Experimental results

Na2MoO4 (P63/mmc, Mod. 3, hexagonal) by measurement -> unit cell a = 5.934 Å, c = 7.549 Å
PbTiO3 (film, epitaxial on Pt/MgO(100), tensile misfit strain, 2.2-398 nm thick, 298 K) by measurement -> unit cell a = 3.9 Å
Ag2S (α, cubic, high-temperature modification) by measurement -> unit cell a = 4.88 Å
Bi6Te2O13 (pingguite) by measurement -> unit cell a = 5.689 Å, b = 10.791 Å, c = 5.308 Å